Reported measurements

Q: What resistivity has been measured for BaFe2As2 (at the spin-density-wave transition temperature, approximate)?
A: 140 μΩ cm.

Q: What resistivity has been measured for TlOF (oxygen-deficient, TlO1-xF, 300 K)?
A: 400 μΩ cm.

Task: give the experimental result for Rh (conductivity, 194.9 K).
Answer: resistivity 3.1 μΩ cm

Task: give the experimental result for Os (293 K).
Answer: resistivity 9.2 μΩ cm

Q: What resistivity has been measured for Sn (373 K)?
A: 15 μΩ cm.

Q: What resistivity has been measured for Ti0.8Mo0.2 (298 K)?
A: 118 μΩ cm.

Q: What resistivity has been measured for Er (298 K)?
A: 91 μΩ cm.

Task: give the experimental result for TiC0.89 (298 K).
Answer: resistivity 78 μΩ cm

Q: What resistivity has been measured for Er (along c, 298 K)?
A: 60 μΩ cm.

Q: What resistivity has been measured for Pb (ideal, residual resistivity subtracted, 273 K)?
A: 19 μΩ cm.

Q: What resistivity has been measured for Au (ideally pure, 150 K)?
A: 1 μΩ cm.

Task: give the experimental result for Al (Fm-3m, fcc, 293 K).
Answer: resistivity 2.9 μΩ cm

Q: What resistivity has been measured for ZrC0.90 (polycrystal, pressed and sintered, 298 K)?
A: 100 μΩ cm.

Task: give the experimental result for Ir (printed as electrical conductivity).
Answer: resistivity 5.3 μΩ cm

Task: give the experimental result for Cu0.256Au0.744 (10 wt% Cu, 350 K).
Answer: resistivity 11 μΩ cm

Task: give the experimental result for PrN.
Answer: resistivity 40 μΩ cm